Values from experiment

## SnSe2 (along c)
Lab-measured results
electronic permittivity: 9.4

## SiC (P63mc, 2H, along c)
Lab-measured results
electronic permittivity: 6.84

## Si
Lab-measured results
electronic permittivity: 11.68

## CdS (wurtzite, along c)
Lab-measured results
electronic permittivity: 5.32